| formula | heat capacity [J/(mol K)], experimental |
|---|---|
| AgI (298 K) | 53.8 |
| Mo (polycrystal, 290 K) | 23.8 |
| Ag (Fm-3m, fcc, 293 K) | 25.6 |
| Bi (298 K) | 25.92 |
| Ru (cph, 273 K) | 23.3 |
| MgS (298 K) | 45.58 |
| AlI3 (298 K) | 98.89 |
| InSb (F-43m, zincblende) | 48 |
| Si3N4 (298.15 K) | 93.01 |
| In2O3 (298.15 K) | 92 |
| Mg (99.97 wt% Mg, cast) | 25.52 |
| Ga (orthorhombic, 273 to 297 K) | 26 |
| Cu (solid) | 24.5 |
| KCl (face-centered cubic) | 51.8 |
| CdI2 (298 K) | 78.7 |
| KCl (cubic) | 51.7 |
| BaCl2 (solidified from melt, 287 to 371 K) | 78 |
| KI (298 K) | 55.1 |
| Bi (298 K) | 25.52 |
| Pr2O3 (300 K) | 120.4 |
| Ni (293 K) | 24.6 |
| Pu (298 K) | 31.6 |
| AgCl | 54.6 |
| Al2O3 (sapphire, 300 K) | 77.5 |
| U (293 K) | 27.6 |
| Hf | 26.2 |
| MoCl2 (298.15 K) | 74.5 |
| Fe (293 K) | 26.2 |
| Si3N4 (ceramic, bearing-grade ceramic, density 3.07-3.21 g/cm3) | 99.82 |
| Ti (hcp, 300 K) | 25 |
| As (from polynomial fit to data, 291 K) | 24.616 |
| Ta (mean over 0-100 C, 273 to 373 K) | 25 |